La3TaO7 is known to have a band gap of about 4.6 eV. LaNb3O9 is a wide-gap material with a band gap of approximately 3.22 eV.